Measured properties

Sm9Fe71B20 (amorphous, film, assuming g = 2 and zero anisotropy field, 298 K) by measurement -> saturation magnetisation 1.45 T
Fe (extrapolated to zero impurity content from carbonyl iron) by measurement -> saturation magnetisation 2.158 T
Mn2Ga (I4/mmm, film, D0_22, on SrTiO3 (001), 300 K) by measurement -> saturation magnetisation 0.54 T
Fe2O3 (γ (maghemite), bulk) by measurement -> saturation magnetisation 0.503 T
Mg0.85Mn0.45Fe1.7O4 (Fd-3m, ceramic, spinel) by measurement -> saturation magnetisation 0.22 T
YCo11Ti (spontaneous magnetic polarisation Js, 298 K) by measurement -> saturation magnetisation 0.93 T
Fe0.942Si0.058 (3 mass% Si) by measurement -> saturation magnetisation 2.01 T
(MgO)0.356(MnO)0.341(Fe2O3)0.303 (ceramic, sintered at 1300 C, quenched from 1200 C) by measurement -> saturation magnetisation 0.232 T
SrFe12O19 (0 K) by measurement -> saturation magnetisation 0.677 T
Ni (fcc) by measurement -> saturation magnetisation 0.66 T
EuS (6 K) by measurement -> saturation magnetisation 1.4 T
Fe80B15Si5 (amorphous) by measurement -> saturation magnetisation 1.5 T
Ni80Fe20 (bulk, 298 K) by measurement -> saturation magnetisation 1.05 T
Fe40Ni40B20 (amorphous, 298 K) by measurement -> saturation magnetisation 1.03 T
Fe29Ni49P14B6Si2 (amorphous, 298 K) by measurement -> saturation magnetisation 0.42 T
Ni0.78Fe0.22 (78 Permalloy) by measurement -> saturation magnetisation 1.09 T